Values from experiment

MnCoGe (P63/mmc, Ni2In type) | experimental | Curie temperature 261 K
MnB (crystalline, not amorphous) | experimental | Curie temperature 530 K
Mn5Ge3 (hexagonal) | experimental | Curie temperature 293 K
Ho (P63/mmc, α, c.p.h., ferromagnetic-antiferromagnetic transition) | experimental | Curie temperature 20 K
CrO2 | experimental | Curie temperature 386.5 K
La0.1Bi0.9MnO3 (film, perovskite) | experimental | Curie temperature 95 K
GdCu0.2Fe0.8O2.8F0.2 | experimental | Curie temperature 660 K
GdFe10V2 (I4/mmm, ThMn12 type) | experimental | Curie temperature 616 K
Ca2FeMoO6 (B-site ordered perovskite) | experimental | Curie temperature 377 K
ThCo5.2 | experimental | Curie temperature 560 K
Mn3.5Fe1.5Ge3 | experimental | Curie temperature 332 K
Ni41Co9Mn31.5Ga18.5 (martensite, Curie temperature of the martensite phase) | experimental | Curie temperature 263 K
Fe3Se4 (ordered NiAs type) | experimental | Curie temperature 320 K
Co2FeSi0.75Ge0.25 | experimental | Curie temperature 990 K
(SrRuO3)0.6(LaRhO3)0.4 | experimental | Curie temperature 50 K
Dy (P63/mmc, hcp, helical to ferromagnetic transition on cooling) | experimental | Curie temperature 88 K
SrFe12O19 (magnetoplumbite) | experimental | Curie temperature 731 K
BaIrO3 (5H, approximate, weak ferromagnet) | experimental | Curie temperature 50 K
USi | experimental | Curie temperature 120 K
MnSi (P213) | experimental | Curie temperature 29 K
DyOs2 (P63/mmc, MgZn2 type) | experimental | Curie temperature 15 K
Gd1.1Fe9.8Mo2.2 (I4/mmm, polycrystal, ThMn12 type, nominal composition, dominant phase) | experimental | Curie temperature 345 K
Y2Fe17 (R-3m, Th2Zn17 type) | experimental | Curie temperature 330 K
La0.70Sr0.30MnO3 (rhombohedral) | experimental | Curie temperature 369 K
La0.7Sr0.3MnO3 (perovskite) | experimental | Curie temperature 370 K
Ba5Mg1Zn1Ti3Fe12O31 (18H hexaferrite) | experimental | Curie temperature 357 K
Ba2Co2Fe12O22 (Y-type hexaferrite) | experimental | Curie temperature 600 K
Sr0.9Gd0.1Fe10Al2O19 (P63/mmc, M-type hexaferrite) | experimental | Curie temperature 617 K
La0.67Ca0.275Sr0.055MnO3 (approximate) | experimental | Curie temperature 285 K
NdCr2Si2C (P4/mmm, polycrystal, CeMg2Si2 type) | experimental | Curie temperature 21 K
Dy | experimental | Curie temperature 86 K
Er (approximate) | experimental | Curie temperature 20 K